Values from experiment

[experimental] Mg (P63/mmc, hcp, 293 K): resistivity = 4.41 μΩ cm